Measured properties

By experiment, one obtains for Mn3Al2(SiO4)3 (at 589 nm, spessartine garnet, approximate, purest natural gem crystals) a refractive index of 1.8.
Measurements on Na3PO4(H2O)12 (P-3c1, at 589 nm, along c) yield a refractive index of 1.4539.